| compound | Schottky barrier for electrons [eV], experimental |
|---|---|
| HfO2 (film, ALD film on (100) Si, with Au) | 3.7 |
| Si (n-type, cleaved surface, with Au) | 0.81 |
| SiC (n-type; average where reported values spread, with Mo, 300 K) | 1.3 |
| GaAs (n-type, with RuO2) | 0.7 |
| GaAs (approximate, contact annealed at 450-500 C, interface reacted, with Al) | 0.8 |
| Ga2O3 (C2/m, 1.1e+17 carriers per cm³, β, n-type, ideality factor 1.01, with Ni) | 1.25 |
| Ge (n-type, with Ag) | 0.584 |
| CdSe (n-type, with Cu, 300 K) | 0.33 |
| SiC (P63mc, 4H, effective barrier of inhomogeneous contact, area-corrected Richardson plot, with Ni2Si) | 1.5 |
| Si (n-type, with Au) | 0.83 |
| Si (n-type, doping below 1e17 cm-3, with ZrSi2) | 0.55 |
| CdS (vacuum-cleaved surface, with Ag, 298 K) | 0.58 |
| Si (n-type, approximate, with TaSi2) | 0.6 |
| GaN (n-GaN, conventionally cleaned, Au-capped Pt, effective barrier, ideality factor 1.4-1.6, with Pt) | 0.99 |
| SrTiO3 (Nb-doped, n-type, with La0.6Sr0.4MnO3) | 1.2 |
| ZnO ((0001) face, N-doped ZnO, organic clean, air-exposed, with Au) | 0.66 |
| ZnO ((0001) face, Zn-terminated, n-type, with Pd) | 0.68 |
| InP (n-type, in situ electrochemical metal deposition, with Pt) | 0.89 |
| GaAs (n-type; average where reported values spread, with Co, 300 K) | 0.86 |
| GaAs ((110) face, n-type, chemically etched surface, with Sn, 300 K) | 0.77 |
| InP ((110) face, n-type, chemically etched surface, with Au, 300 K) | 0.49 |
| GaN (film, MOCVD, as-grown surface, with WSi0.8) | 0.55 |
| Si (n-type, cleaved surface, with Al) | 0.77 |
| SrTiO3 (n-type, in hydrogen atmosphere, with Rh) | 0.1 |
| Si ((111) face, laterally homogeneous, image-force corrected, with Ir) | 0.9 |
| ZnO (with Cu, 300 K) | 0.45 |
| SiC (P63mc, (0001) face, 4H, annealed at 400 C, with Ti) | 1.21 |
| GaAs (n-type, apparent barrier, annealed at 200 C, inhomogeneous interface, with Al) | 0.76 |
| SiO2 (amorphous, film, oxide grown on silicon, with Al) | 3.2 |
| Si (with CoSi2) | 0.64 |
| GaN ((0001) face, n-type, laterally homogeneous barrier, extrapolated to ideality factor near 1, with Ag) | 0.89 |
| GaAs (vacuum cleaved, with Cu, 300 K) | 0.82 |